Values from experiment

Co2MnSn (film, effective magnetisation, includes small anisotropy contribution; 100 nm film, 298 K) | measured | saturation magnetisation 0.993 T
Fe0.879Si0.121 (α-Fe solid solution, 6.5 wt% Si) | measured | saturation magnetisation 1.82 T
Ti0.97V0.03O2 (film, oxygen-deficient film, maximum achieved, strongly dependent on fabrication, 298 K) | measured | saturation magnetisation 0.0528 T
Y1.2Ca0.75Sm0.3Tm0.75Fe4.25Ge0.75O12 (Ia-3d, film, garnet, epitaxial film, 1.62 um thick) | measured | saturation magnetisation 0.0516 T
Ni0.349Fe0.651 (36 wt% Ni permalloy, 298 K) | measured | saturation magnetisation 1.5 T
GdCo5 (P6/mmm, CaCu5 type, 298 K) | measured | saturation magnetisation 0.36 T
Zr2Co11 (rhombohedral) | measured | saturation magnetisation 0.8 T
Ni0.6Co0.4 (fcc) | measured | saturation magnetisation 1.16 T